Laboratory data

Cd by measurement -> work function 4.12 eV